Reported measurements

Bi2Ti4O11 (ceramic, microwave) | measured | static permittivity 47